Measured properties

Task: give the experimental result for Si (double acceptor, optical threshold, for Zn, 80 K).
Answer: defect level below the conduction band 0.52 eV

Task: give the experimental result for InP (deep acceptor, Fe3+/Fe2+ transition, Fe on In site, for Fe).
Answer: defect level below the conduction band 0.65 eV

Q: What defect level below the conduction band has been measured for Si (acceptor, -/0, interstitial, for Mn)?
A: 0.11 eV.

Q: What defect level below the conduction band has been measured for Si (for K)?
A: 0.1 eV.

Task: give the experimental result for Si (interstitial B, acceptor (-/0), negative-U, for B).
Answer: defect level below the conduction band 0.35 eV

Task: give the experimental result for Si (for Pd-vacancy pair).
Answer: defect level below the conduction band 0.18 eV

Q: What defect level below the conduction band has been measured for Si (nitrogen-related level, after annealing, for N)?
A: 0.37 eV.

Q: What defect level below the conduction band has been measured for GaN (deep Si-associated trap, not the shallow donor, for Si)?
A: 0.59 eV.

Task: give the experimental result for Si (double donor, neutral charge state, isolated substitutional, for S).
Answer: defect level below the conduction band 0.32 eV

Task: give the experimental result for Si (electron trap E(270), activation energy, n-type, for Ti-H complex).
Answer: defect level below the conduction band 0.56 eV

Q: What defect level below the conduction band has been measured for Si (for interstitial B-interstitial O pair)?
A: 0.26 eV.

Q: What defect level below the conduction band has been measured for Si (acceptor, for Au)?
A: 0.5 eV.

Task: give the experimental result for GaAs (double deep donor, EL2, second level, for As antisite (As on Ga site)).
Answer: defect level below the conduction band 1 eV

Task: give the experimental result for GaAs (donor, on Ga site, for Si).
Answer: defect level below the conduction band 0.006 eV

Task: give the experimental result for Si (for Au).
Answer: defect level below the conduction band 0.53 eV

Task: give the experimental result for Ge (acceptor, doubly charged state Fe2-, n-type samples, for Fe).
Answer: defect level below the conduction band 0.27 eV

Task: give the experimental result for Si (electron trap, quenched, for Au).
Answer: defect level below the conduction band 0.53 eV

Q: What defect level below the conduction band has been measured for Si (donor, for O)?
A: 0.06 eV.

Task: give the experimental result for SiC (F-43m, 3C, donor, optical ionisation energy, for N).
Answer: defect level below the conduction band 0.053 eV

Q: What defect level below the conduction band has been measured for Si (irradiated, float-zone crystal, for vacancy-phosphorus pair)?
A: 0.4 eV.

Q: What defect level below the conduction band has been measured for Si (acceptor, for vacancy-oxygen-hydrogen complex (VOH))?
A: 0.32 eV.

Task: give the experimental result for InP (deep acceptor, Fe3+/Fe2+, for Fe).
Answer: defect level below the conduction band 0.65 eV

Q: What defect level below the conduction band has been measured for Si (acceptor, 1 MeV electron irradiated, for E center)?
A: 0.4 eV.

Q: What defect level below the conduction band has been measured for InP (electron trap, for Zn)?
A: 0.24 eV.